As measured, MgO (periclase) is found to have a Young's modulus of 307.18 GPa.
Cu (film, electroplated 500 nm film, aged in air, annealed 150 C then 250 C, after CMP) was studied experimentally, and its Young's modulus equals 139.15 GPa.